Laboratory data

LiF | lab-measured | melting point 1120 K
ZrI4 (under own vapour pressure above 1 atm) | lab-measured | melting point 772 K
Fe3C | lab-measured | melting point 1523.2 K
Mn5Si3 (P63/mcm, hexagonal) | lab-measured | melting point 1558 K
CaSO4 | lab-measured | melting point 1670 K
Zn (polycrystal, commercial, 0.08% Pb) | lab-measured | melting point 692 K
Fe2O3 | lab-measured | melting point 1840 K
Zn (hexagonal) | lab-measured | melting point 693 K
TiC (solid-liquid boundary of heat capacity table) | lab-measured | melting point 3290 K
Ba2Cu(PO3)6 | lab-measured | melting point 1100 K
SnSe | lab-measured | melting point 1133 K
Mg2SiO4 (forsterite) | lab-measured | melting point 2140 K
Cd (hcp) | lab-measured | melting point 594.26 K
Cs2SO4 | lab-measured | melting point 1277 K
Ag | lab-measured | melting point 1230 K
Ti (β (bcc)) | lab-measured | melting point 1941 K
Nd | lab-measured | melting point 1290 K
H2 (solid, triple point, equilibrium hydrogen) | lab-measured | melting point 13.81 K
FeF2 (tetragonal) | lab-measured | melting point 1375 K
TiC (congruent maximum, at carbon fraction 0.44) | lab-measured | melting point 3340 K
TaBe12 | lab-measured | melting point 2122 K
CI4 | lab-measured | melting point 444 K
GeHCl3 | lab-measured | melting point 202.05 K
ThO2 (Fm-3m, fluorite, approximate) | lab-measured | melting point 3640 K
TaC (cubic) | lab-measured | melting point 4100 K
W (approximate) | lab-measured | melting point 3700 K
ZrO2 | lab-measured | melting point 2966 K
NaH2PO4(H2O)2 | lab-measured | melting point 330.4 K
Cu2HgSnS4 | lab-measured | melting point 1118 K
SbI3 | lab-measured | melting point 440.15 K
U0.747Mo0.253 (bcc) | lab-measured | melting point 1423 K
Mg2Al4Si5O18 | lab-measured | melting point 1738 K